Experimental results

As measured, CsCl (table mostly at 300 K) is found to have a static permittivity of 7.2.
BaNdSmTi5O14 (ceramic, at microwave frequency) was studied experimentally, and its static permittivity equals 71.1.
Al2O3 (ceramic, 48-62 Hz, >99% Al2O3 ceramic, 293 K) was studied experimentally, and its static permittivity equals 9.
Ba0.7Sr0.3TiO3 (ceramic, bulk, approximate) was studied experimentally, and its static permittivity equals 2500.